Values from experiment

[experimental] Cu9TlS5 (298 K): formation enthalpy = -339.7 kJ/mol
[experimental] TmOCl (298 K): formation enthalpy = -991 kJ/mol
[experimental] Fe2O3 (maghemite (γ)): formation enthalpy = -811.6 kJ/mol
[experimental] CaSO4(H2O)0.5 (β, 298.15 K): formation enthalpy = -1573.1 kJ/mol